Values from experiment

BaCl2 (298.15 K) by measurement -> heat capacity 75.1 J/(mol K)